Reported measurements

Rb2TeCl6 (298 K) | measured | formation enthalpy -1237 kJ/mol
Co(NH3)6Br2 | measured | formation enthalpy -932 kJ/mol
PbTiO3 (298 K) | measured | formation enthalpy -1195 kJ/mol
Cu(NO3)2(H2O)6 (P-1, 298.15 K) | measured | formation enthalpy -2110 kJ/mol
Na2SiO3(H2O)6 (298 K) | measured | formation enthalpy -3316 kJ/mol
GeO (298 K) | measured | formation enthalpy -250 kJ/mol
CrN (298 K) | measured | formation enthalpy -117.2 kJ/mol
FeCl2(NH3)6 (298 K) | measured | formation enthalpy -993.7 kJ/mol
FePO4(H2O)2 (amorphous) | measured | formation enthalpy -1857 kJ/mol
VO (face-centred cubic, 298 K) | measured | formation enthalpy -432 kJ/mol
K2SiF6 (298 K) | measured | formation enthalpy -2807 kJ/mol
KClO4 (298 K) | measured | formation enthalpy -432.75 kJ/mol
MnAl2O4 (298 K) | measured | formation enthalpy -2104.6 kJ/mol
Al3Ni (Pnma) | measured | formation enthalpy -150.6 kJ/mol
ZnSO4(H2O)6 (monoclinic, 298 K) | measured | formation enthalpy -2774 kJ/mol
S (β, relative to α-S, 298 K) | measured | formation enthalpy 0.33 kJ/mol